Measured properties

Measurements on NaClO2(H2O)3 (triclinic cell) yield a unit cell of a = 5.49 Å, b = 6.41 Å, c = 8.83 Å.